| compound | heat capacity [J/(mol K)], experimental |
|---|---|
| Hf (293 K) | 25 |